Measured properties

formula	effective paramagnetic moment (experimental) [μB]
(NH4)2Fe(SO4)2(H2O)6 (high spin, for Fe, 80 K)	5.4
Rb2VF6 (average over temperature range, for V, 90 to 295 K)	1.9
FeSO4 (for Fe)	5.2
UGe2 (orthorhombic, Curie-Weiss, above Curie temperature, for U)	2.8
Nd2(SO4)3 (for Nd, 83 to 373 K)	3.7
K2Mn(SO4)2(H2O)6 (for Mn, 300 K)	5.9
Cs2ReCl6 (value at 300 K, for Re, 300 K)	3.4
CuHg(SCN)4 (for Cu, 300 K)	1.8
CuCl2 (monoclinic, for Cu)	2.1
NdRhPb (P-62m, ZrNiAl type, for Nd, along c)	3.8
Cs3Mo2Cl9 (reduced by Mo-Mo bonding, value at 298 K, for Mo, 298 K)	0.6
VBr2 (value at the stated temperature, for V, 300 K)	2.8
Cs2NaTbCl6 (for Tb, 25 to 75 K)	9.7
Fe2Mo3O8 (P63mc, for Fe, in the basal plane)	4.4
Fe3C (for Fe)	3.9
Cs3CoCl5 (corrected for diamagnetism and TIP, Curie-Weiss, for Co, 195.1 K)	4.5
BaMnF6 (for Mn, 90 K)	3.8
Gd (for Gd)	7.9
Tb0.4Y0.6Ni2B2C (for Tb, along c)	9.8
HoCu4Ag (F-43m, polycrystal, AuBe5 type, for Ho)	9.9
KVF3 (Pm-3m, cubic perovskite, for V)	3.9
V2F5(H2O)7 (independent of temperature, for V)	3.4
Sr2VO4 (powder, fit below the transition, 50 kOe, for V, 10 to 70 K)	0.79
Er2S3 (γ, for Er, 298 K)	9.6
Gd2O3 (for Gd, 293 K)	8
Mn0.33TaS2 (P6322, for Mn)	4.7
K2VF6 (for V, 293 K)	1.7
NdZn2 (Imma, KHg2 type, for Nd)	3.4
NdCuSi (P6/mmm, AlB2 type, for Nd)	4.2
Cs2VCl6 (for V, 293 K)	1.8
Ba9Os3N10 (room-temperature value, for Os, 298 K)	1.8
MnSO4 (for Mn)	5.9